compound, source, density [g/cm³]
"Ta2Si (tetragonal, X-ray density)", experimental, 14
"C (amorphous, film, diamond-like carbon, sp3 content 85%)", experimental, 3
Mg2SiO4 (1200 K), experimental, 3.1
TiAl, experimental, 3.8